Reported measurements

composition	ordered moment (experimental) [μB]
Mn3Pd5 (Cmmm, powder, orthorhombic, one of two inequivalent Mn sites, for Mn)	4.2
NdMn2Ge1.6Si0.4 (powder, total moment, conical ferromagnetic state, for Mn, 6 K)	3.7